{"formula": "LiAlPO4F (at 589 nm, amblygonite, greatest principal value)", "source": "experimental", "refractive index": 1.597}
{"formula": "Al4C3 (at 700 nm, in the basal plane, 298 K)", "source": "experimental", "refractive index": 2.7}
{"formula": "Be3Al2Si6O18 (P6/mcc, at 589 nm, beryl, Linde synthetic emerald, Cr-doped, in the basal plane)", "source": "experimental", "refractive index": 1.572}
{"formula": "ZnS (mid-IR optics)", "source": "experimental", "refractive index": 2.2}
{"formula": "(NH4)2Mn(SO4)2(H2O)6 (at 434 nm, middle principal value, 298 K)", "source": "experimental", "refractive index": 1.4951}
{"formula": "Ta2O5 (film, at 633 nm, film made by oxidation)", "source": "experimental", "refractive index": 2.21}
{"formula": "ZrO2 (film, deposited at 30 C)", "source": "experimental", "refractive index": 1.84}
{"formula": "(UO2)6SO4(OH)10(H2O)5 (at 589 nm, meta-uranopilite, least principal value)", "source": "experimental", "refractive index": 1.72}
{"formula": "CaWO4 (I41/a, at 589 nm, scheelite, in the basal plane)", "source": "experimental", "refractive index": 1.9185}
{"formula": "Ni (at 1240 nm)", "source": "experimental", "refractive index": 3.06}
{"formula": "K2Mg2(SO4)3 (at 589 nm, langbeinite)", "source": "experimental", "refractive index": 1.5347}
{"formula": "CaY4(SiO4)3O (P63/m, Nd-doped, in the basal plane, 300 K)", "source": "experimental", "refractive index": 1.831}
{"formula": "NaNO3 (R-3c, at 687 nm, calcite type, in the basal plane, 290 K)", "source": "experimental", "refractive index": 1.5793}
{"formula": "Pt(NH3)3(NO2)2 (least principal value)", "source": "experimental", "refractive index": 1.636}
{"formula": "Au (film, at 1611 nm)", "source": "experimental", "refractive index": 0.56}
{"formula": "NaSbO3 (R-3, at 589 nm, brizziite, along c)", "source": "experimental", "refractive index": 1.631}
{"formula": "Fe2(AsO4)(SO4)(OH)(H2O)5 (P21/c, at 589 nm, sarmientite, middle principal value)", "source": "experimental", "refractive index": 1.635}
{"formula": "NaBi(MoO4)2 (at 589.2 nm, scheelite type, in the basal plane)", "source": "experimental", "refractive index": 2.326}
{"formula": "Rb2Mn(SO4)2(H2O)6 (at 486.1 nm, greatest principal value, 298 K)", "source": "experimental", "refractive index": 1.4965}
{"formula": "LiNa5(PO4)2 (P212121, at 589 nm, olympite, middle principal value)", "source": "experimental", "refractive index": 1.51}
{"formula": "Al2O3 (at 644 nm, in the basal plane, 293 K)", "source": "experimental", "refractive index": 1.7655}
{"formula": "Tl2Mn(SO4)2(H2O)6 (at 670.8 nm, greatest principal value)", "source": "experimental", "refractive index": 1.6041}
{"formula": "FeO (rock salt)", "source": "experimental", "refractive index": 2.23}
{"formula": "AgGaS2 (at 633 nm, in the basal plane)", "source": "experimental", "refractive index": 2.551}
{"formula": "BeAl2O4 (at 750 nm, chrysoberyl, Cr-doped (alexandrite), along c)", "source": "experimental", "refractive index": 1.7346}
{"formula": "Ca5(PO4)3F (at 589 nm, fluorapatite, along c)", "source": "experimental", "refractive index": 1.634}
{"formula": "Ca2B5O8(OH)2Cl (P1, at 589 nm, parahilgardite, least principal value)", "source": "experimental", "refractive index": 1.63}
{"formula": "ThSiO4 (at 589 nm, greatest principal value)", "source": "experimental", "refractive index": 1.922}
{"formula": "InSb (at 488 nm)", "source": "experimental", "refractive index": 3.51}
{"formula": "Na2CO3 (single value)", "source": "experimental", "refractive index": 1.535}
{"formula": "SmSiO3 (at 589 nm, least principal value)", "source": "experimental", "refractive index": 1.74}
{"formula": "MnO(OH) (at 671 nm, manganite, middle principal value)", "source": "experimental", "refractive index": 2.24}